Measured properties

Q: What Young's modulus has been measured for Ni?
A: 211 GPa.

Task: give the experimental result for Sc (hexagonal, 298 K).
Answer: Young's modulus 79.4 GPa

Q: What Young's modulus has been measured for NbC0.97 (ceramic, hot-pressed, extrapolated to zero porosity)?
A: 513 GPa.

Task: give the experimental result for Cu6Sn5 (C2/c, η, monoclinic).
Answer: Young's modulus 112.3 GPa

Q: What Young's modulus has been measured for Ni (polycrystal, nanocrystalline electrodeposit, grain size 30 nm)?
A: 215.2 GPa.

Q: What Young's modulus has been measured for Y3Al5O12 (along [111])?
A: 279.9 GPa.

Q: What Young's modulus has been measured for BeO (ceramic, approximate, sintered)?
A: 276 GPa.

Task: give the experimental result for B4C (ceramic).
Answer: Young's modulus 420 GPa

Q: What Young's modulus has been measured for Ti60B35Si5 (amorphous)?
A: 110 GPa.

Q: What Young's modulus has been measured for Si (film, polysilicon, deposited at 630 °C)?
A: 160 GPa.

Q: What Young's modulus has been measured for Be3Al2Si6O18 (beryl, along c)?
A: 212.3 GPa.

Q: What Young's modulus has been measured for Cu0.986Sn0.014 (polycrystal, annealed, 298 K)?
A: 110.3 GPa.

Task: give the experimental result for Al2O3 (ceramic, hot pressed, 99.9% dense).
Answer: Young's modulus 387 GPa

Task: give the experimental result for W (fibre).
Answer: Young's modulus 414 GPa

Task: give the experimental result for Al23O27N5 (Fd-3m, polycrystal, γ-AlON, cubic spinel structure).
Answer: Young's modulus 315 GPa

Task: give the experimental result for Si (p-type, along [111], 298 K).
Answer: Young's modulus 187 GPa